Measured properties

Ag2S (acanthite, older large-cell setting) by measurement -> unit cell a = 9.47 Å, b = 6.92 Å, c = 8.28 Å
Sn (α, diamond) by measurement -> unit cell a = 6.49 Å